When K2Co3(VO4)2CO3 (P63/m, canted) is measured, the magnetic order is antiferromagnetic.
Researchers measured HoNiGe (Pnma, TiNiSi type) and found that its magnetic order is antiferromagnetic.
Researchers measured CoF2 (P42/mnm, rutile, spins along c, no canting) and found that its magnetic order is antiferromagnetic.
Researchers measured FeO (fcc Fe lattice) and found that its magnetic order is antiferromagnetic.
Researchers measured PrRu2Ge2 and found that its magnetic order is ferromagnetic.
Researchers measured LaMnO3 (perovskite, undoped) and found that its magnetic order is antiferromagnetic.
When Cu2MnSn is measured, the magnetic order is ferromagnetic.
Researchers measured Sr2CuO2Cl2 (tetragonal) and found that its magnetic order is antiferromagnetic.
Researchers measured HoMnO3 (orthorhombic perovskite, collinear E-type) and found that its magnetic order is antiferromagnetic.
Researchers measured BiFeO3 (R3c, rhombohedrally distorted perovskite, G-type with long-range cycloidal spiral modulation) and found that its magnetic order is antiferromagnetic.
When Ti0.95Co0.05O2 (P42/mnm, film, rutile) is measured, the magnetic order is ferromagnetic.
When NdFeO3 (G-type Fe sublattice, small ferromagnetic component from spin canting) is measured, the magnetic order is antiferromagnetic.
Researchers measured HoMnO3 (hexagonal, Mn sublattice) and found that its magnetic order is antiferromagnetic.
Researchers measured TbO2 (face-centered cubic) and found that its magnetic order is antiferromagnetic.
When La0.5Ca0.5MnO3 (charge-ordered state) is measured, the magnetic order is antiferromagnetic.
Researchers measured Fe7S8 (pyrrhotite, NiAs type with ordered Fe vacancies) and found that its magnetic order is ferrimagnetic.